compound & method & refractive index \\
\hline
K0.9Ba0.1Al1.1Si2.9O8 (at 589 nm, hyalophane, natural mineral, Cn10, least principal value) & experiment & 1.525 \\
CdTe (at 1000 nm) & experiment & 2.845 \\
SiO2 (at 1541.4 nm, quartz, relative to air, in the basal plane, 291 K) & experiment & 1.5278 \\
Mg(OH)2 (at 589 nm, hexagonal, in the basal plane, 298 K) & experiment & 1.559 \\
H2KFe(PO4)2(H2O)1 (at 589 nm, least principal value) & experiment & 1.592 \\
Na3PO4(H2O) (at 589 nm, middle principal value) & experiment & 1.499 \\
YLiF4 (tetragonal, Nd-doped, along c) & experiment & 1.48 \\
Y3Al5O12 (at 550 nm, Ce-doped) & experiment & 1.82 \\
Ca2SiO4 (at 589 nm, larnite, single tabulated value) & experiment & 1.715 \\
Ta2O5 (film, at 630 nm, crystalline, annealed at 750 C, 0.15 um thick) & experiment & 2.08 \\
LiBr (at 589.3 nm) & experiment & 1.78 \\
Ge (below the gap) & experiment & 4 \\
KCu(CN)2 (P21/c, at 589 nm, monoclinic, greatest principal value) & experiment & 1.718 \\
YAlO3 (at 589.3 nm, least principal value) & experiment & 1.9277 \\
(UO2)(MoO4)(H2O)4 (at 589 nm, umohoite, middle principal value) & experiment & 1.831 \\
Be2BO3OH (at 589 nm, greatest principal value) & experiment & 1.631 \\
LiNO3 (at 589 nm, along c) & experiment & 1.435 \\
HgS (P3121, at 589 nm, cinnabar, in the basal plane) & experiment & 2.9 \\
LiH2PO3 (at 644 nm, least principal value) & experiment & 1.535 \\
LiNbO3 (at 632.8 nm, 3m, congruent Li/Nb=0.972, along c) & experiment & 2.2003 \\
K2(UO2)2(Si2O5)3(H2O)4 (Pnna, at 589 nm, weeksite, greatest principal value) & experiment & 1.606 \\
MgSiO3 (at 589 nm, enstatite, middle principal value) & experiment & 1.652 \\
Al2O3 (at 701 nm, α, undoped, heat-exchanger grown, along c) & experiment & 1.7573 \\
KBr (extrapolated to infinite wavelength) & experiment & 1.537 \\